Measured properties

- Y2O3 (doped with 1.05 wt% Nd2O3, 299 K): thermal conductivity (experimental) 0.133 W/(cm K)
- LaB6 (approximate, nearly constant above 100 K, along [111], 100 to 200 K): thermal conductivity (experimental) 1.3 W/(cm K)
- V (Im-3m, bcc, 373 K): thermal conductivity (experimental) 0.309 W/(cm K)
- Na (273 K): thermal conductivity (experimental) 1.35 W/(cm K)
- C (Fd-3m, diamond, type IIa): thermal conductivity (experimental) 22 W/(cm K)
- Os (hcp, 298 K): thermal conductivity (experimental) 0.876 W/(cm K)
- MgAl2O4 (ceramic, spinel, not fully dense, bulk density 3.27 g/cm3, 998.2 K): thermal conductivity (experimental) 0.0653 W/(cm K)
- B (β, averaged over crystal directions, 290 K): thermal conductivity (experimental) 0.27 W/(cm K)
- Mg (high-purity specimen, 100 K): thermal conductivity (experimental) 1.69 W/(cm K)
- Be (polycrystal, provisional value, 273.2 K): thermal conductivity (experimental) 2.18 W/(cm K)
- Si (intrinsic, 300 K): thermal conductivity (experimental) 1.35 W/(cm K)
- ZrC0.82 (ceramic, sintered, carbon-deficient, 298.2 K): thermal conductivity (experimental) 0.103 W/(cm K)
- Y3Al5O12 (garnet, 293 K): thermal conductivity (experimental) 0.134 W/(cm K)
- ZrO2 (ceramic, sample density 5.48 g/cm3, 1016.7 K): thermal conductivity (experimental) 0.0192 W/(cm K)
- Au0.687Ag0.313 (80 wt% Au, 20 wt% Ag contact alloy, average value, 293 K): thermal conductivity (experimental) 0.67 W/(cm K)
- CdSe (300 K): thermal conductivity (experimental) 0.09 W/(cm K)